Laboratory data

compound & method & unit cell \\
\hline
PdSb (P63/mmc, NiAs type) & experiment & a = 4.08 Å, c = 5.59 Å \\
PbNi3(P2O7)2 & experiment & a = 7.42 Å, b = 9.46 Å, c = 7.68 Å \\
Li6B4O9 (293 K) & experiment & b = 23.36 Å, c = 9.16 Å \\
ThGe1.6 (orthorhombic, distorted α-ThSi2 type) & experiment & a = 5.91 Å, b = 5.89 Å, c = 14.22 Å \\
Li (P63/mmc, A3, formed by spontaneous transformation at -195 C) & experiment & a = 3.1 Å \\
MnB2 (P6/mmm, AlB2 type) & experiment & a = 3.01 Å, c = 3.04 Å \\
Cs4Th(NCS)8(H2O)2 (monoclinic) & experiment & b = 13.7 Å \\
Te4Ti5 (I4/m, Te4Ti5 type) & experiment & a = 10.16 Å, c = 3.77 Å \\
Au (100 K) & experiment & a = 4.07 Å \\
ScH2 (fcc) & experiment & a = 4.78 Å \\
K0.17Ca0.42Co(H2O)2(BP2O8)(H2O) (hexagonal) & experiment & a = 9.47 Å, c = 15.87 Å \\
TeO2 (tellurite) & experiment & a = 12.04 Å, b = 5.46 Å, c = 5.61 Å \\